Going from Li₂MnSnSe₄ to Cs₂Ag₂SnS₄, the band gap rises from 2.03 eV to 2.72 eV.